Experimental results

composition	superconducting temperature (experimental) [K]
Ba0.6K0.4BiO3 (Pm-3m, maximum Tc)	32
HgBa2Ca6Cu7O16 (P4/mmm, Hg-1267, optimal oxygen content, excess oxygen delta omitted from formula)	88
Nb3Ge (amorphous)	3.7
Al (film)	4.2
Bi2Sr2Ca2Cu3O10	111
UNi2Al3 (hexagonal)	1.2
SmBa2Cu3O7 (oxygenated, oxygen content 7-delta)	92
Nd1.85Ce0.15CuO4 (n-doped, approximate)	25
BrMo6Se7 (hP15, Mo6PbS8 type)	7.1
TlSr2Ca0.5Pr0.5Cu2O7 (ceramic, 1212, zero resistance, minor 1201 phase present)	77
B2Ru3Th (P6/mmm, hP6 (CaCu5 type))	1.79
V3Au (Pm-3n, A15)	3
MgB2 (P6/mmm, AlB2 type, approximate value)	40
Ru0.55Rh0.45P	3.7
YBa2Cu3O6.75 (polycrystal, orthorhombic, transition midpoint)	57
NbN0.7C0.3 (Fm-3m, B1, maximum value)	17.8
PdSbSe	1
Hg (solid)	4.26
FeSe0.5Te0.5	14
Y0.99Tb0.01Ba2Cu3O7 (film, probably depressed by impurities from target powder)	89.1
LaGe2 (orthorhombic)	1.49
AgY (Pm-3m, B2 (CsCl type))	0.33
LaPd2As2 (collapsed 122 structure)	1
CeCoIn5 (HoCoGa5 type)	2.3
Rb0.35Cs2.65C60	26.9
YBa2Cu3O7 (film, 500 nm film, slightly oxygen deficient)	88.9
Al0.95Be0.05Nb3 (highest measured value)	19.1
Li2Pt3B (P4332)	2.7
Bi2Sr2Ca2Cu3O10 (Bi-2223, approximate)	110
Bi2Sr2CaCu2O8 (optimally doped, oxygen content 8+delta)	90
Bi2Sr2Ca2Cu3O10 (Bi2223, optimally doped)	110
Ba0.6K0.4BiO3 (Pm-3m, cubic perovskite)	30